| composition | elastic constant C33 [GPa], experimental |
|---|---|
| NH4H2PO4 (293 K) | 33.5 |
| Zr (P63/mmc, hcp, 673 K) | 152.6 |
| Sb (trigonal, adiabatic, 298 K) | 42.7 |
| TiSe2 (P-3m1, trigonal) | 39 |
| Al2O3 (R-3c, corundum, 900 K) | 476 |
| Fe2SiO4 (700 K) | 220.5 |
| GaSe (P-6m2, ε) | 35.7 |
| Zr (hexagonal, 298 K) | 165 |
| Y (hexagonal, adiabatic, 298 K) | 76.9 |
| Se (hexagonal, 300 K) | 74.1 |
| CdGeAs2 (I-42d, chalcopyrite, 290 K) | 83.4 |
| ZnO (P63mc, film, wurtzite, film on Si substrate) | 211 |
| Fe2SiO4 (fayalite, 300 K) | 234.7 |
| MgSiO3 (orthorhombic perovskite, orthorhombic axes, Pbnm setting, 298 K) | 435 |
| LiNbO3 (constant electric field) | 243 |
| (NH4)2BeF4 (230 K) | 33.46 |
| Ba(NO2)2(H2O) (hexagonal) | 29.9 |
| CaMg(SiO3)2 (monoclinic, unique axis along z) | 175 |
| Na3KAl4Si4O16 (nepheline) | 126 |
| Hf (P63/mmc, hcp, contains 4.1 mass% Zr, 298 K) | 196.9 |
| Bi (trigonal, 293 K) | 38.1 |
| KH2PO4 (tetragonal) | 56.4 |
| KH2AsO4 | 48.2 |
| CaCO3 (calcite) | 84.3 |